Laboratory data

Experiments find that Au (approximate, deformed metal, recovery at room temperature, for Au) has a vacancy migration energy of 1 eV.
Experiment gives AgCl (for Ag) a vacancy migration energy of 0.275 eV.
Experiments find that Zn (P63/mmc, hcp) has a vacancy migration energy of 0.42 eV.
Experiments find that NiAl has a vacancy migration energy of 2.4 eV.